Reported measurements

compound	elastic constant C12 (lab-measured) [GPa]
Si (Fd-3m, diamond)	64.98